The band gap in Cs2PbI2Cl2 amounts to approximately 3.04 eV.

Lead bromide (PbBr2) is characterized by a band gap of around 4.23 eV.